compound, source, bulk modulus [GPa]
"Al2O3 (ceramic, near-full-density sintered or hot-pressed)", measured, 251
Sb2Te3 (rhombohedral), measured, 44.8
Sr, measured, 11.8
"UPt3 (hexagonal, adiabatic, approximate)", measured, 208
Sc (298 K), measured, 56.7
"KF (cubic, derived from single-crystal elastic constants, 295 K)", measured, 31.8
Al2O3 (trigonal), measured, 253
"Sn (β, isothermal)", measured, 55.081
Pb (approximate average value), measured, 50
"Fe (Im-3m, bcc, derived from single-crystal elastic constants, 298 K)", measured, 168.7
"GaSb (6-coordinate, high-pressure phase)", measured, 58.8
Se (298 K), measured, 8.3
"Mg0.8Fe0.2SiO3 (Pbca, orthorhombic pyroxene, adiabatic, 298 K)", measured, 103.5
"ZnS (F-43m, B3, 10 µm grains, Birch-Murnaghan fit, 0 to 9 GPa)", measured, 68
"MgSiO3 (Pnma, perovskite (GdFeO3 type), Hill average)", measured, 246.4
"InSe (R3m, γ)", measured, 24
"SiO2 (quartz, isothermal, from elastic constants, 298 K)", measured, 37.12
CaTe, measured, 42
Nb (bcc), measured, 170
"Co2SiO4 (Fd-3m, powder, γ, spinel, isothermal, assumed K' = 4.0)", measured, 206
"Mg1.8Fe0.2SiO4 (Fd-3m, ringwoodite, adiabatic, hydrous with about 1 wt% H2O, aggregate from single-crystal elastic data, 298 K)", measured, 177
"Tm (P63/mmc, hcp, adiabatic, 300 K)", measured, 44.5
PtC, measured, 301
"AlN (P63mc, wurtzite, derived from measured elastic constants)", measured, 209.5
"CaCO3 (calcite, 298 K)", measured, 73.3
"SiO2 (amorphous, fused silica fibre)", measured, 33.4
Ho, measured, 39.6
"Fe (polycrystal, soft, 293 K)", measured, 169.7
Rh (298 K), measured, 282
Si, measured, 100.8
"GaSb (F-43m, zincblende)", measured, 56.3
RbBr, measured, 14.1